Experimental results

## Si3N4 (amorphous, film)
Experimental results
refractive index: 1.96

## SiO2 (amorphous, at 546 nm, silica glass)
Experimental results
refractive index: 1.46